Reported measurements

| composition | refractive index, experimental |
|---|---|
| Mg2Al14O23 (at 589 nm, spinel, synthetic, MgO.3.5Al2O3) | 1.73 |
| MgSO4(H2O)5 (P-1, at 589 nm, pentahydrite, middle principal value) | 1.512 |
| CaB3O5(OH) (P21/c, at 589 nm, fabianite, greatest principal value) | 1.65 |
| CsFe(SO4)2(H2O)12 (at 718 nm, alum, relative to air, 293 to 297 K) | 1.4783 |
| CaAl2Si4O12(H2O)4 (at 589 nm, laumontite, greatest principal value) | 1.522 |
| CdTe (F-43m, zincblende) | 2.69 |
| Cs2PtCl6 (Fm-3m, at 589 nm, cubic I1_1) | 1.757 |
| KAlSiO4 (at 589 nm, kaliophilite, orthorhombic, greatest principal value) | 1.537 |
| Ba2NaNb5O15 (at 632.8 nm, middle principal value) | 2.3205 |
| Pt (at 9540 nm, 298 K) | 9.91 |
| Dy2(SO4)3(H2O)8 (at 589 nm, least principal value) | 1.541 |
| Cs4Al4Si9O26(H2O) (at 589 nm, pollucite, single value) | 1.52 |
| Mg4.2Fe2.8Si8O22(OH)2 (at 589 nm, cummingtonite, monoclinic, greatest principal value) | 1.665 |
| LiCaAlF6 (trigonal, average index) | 1.39 |
| KH2PO4 (at 1500 nm, in air, along c) | 1.455 |
| PbSO3 (at 589 nm, scotlandite, greatest principal value) | 2.085 |
| Na6Mg(SO4)4 (at 589 nm, vanthoffite, greatest principal value) | 1.489 |
| (N2H4)2H2GeF6 (at 589 nm, middle principal value) | 1.46 |
| HfOCl2(H2O)8 (at 589 nm, tetragonal, along c) | 1.543 |
| I (at 1800 nm) | 3.34 |
| KH2PO4 (at 589 nm, tetragonal, single value) | 1.5095 |
| Na2Fe5(Si8O22)(OH)2 (at 589 nm, riebeckite, greatest principal value) | 1.694 |
| MgSiO3 (Pbca, enstatite, least principal value) | 1.651 |
| Ca(OH)2 (at 589 nm, along c) | 1.545 |